{"formula": "Tm", "source": "measured", "density [g/cm³]": 9.32}
{"formula": "ZrH2", "source": "measured", "density [g/cm³]": 5.74}
{"formula": "As2O3 (P21/c, claudetite, X-ray density)", "source": "measured", "density [g/cm³]": 4.23}
{"formula": "Na2HgSn2Se6 (tetragonal, calculated from X-ray cell)", "source": "measured", "density [g/cm³]": 5.098}